By experiment, one obtains for Zr(MoO4)2 (film, cubic β-ZrW2O8 type, film on glass substrate, 298 to 703 K) a linear thermal expansion coefficient of -8.7 10⁻⁶/K. By experiment, one obtains for Sn (β, in the basal plane, 273 to 293 K) a linear thermal expansion coefficient of 16 10⁻⁶/K.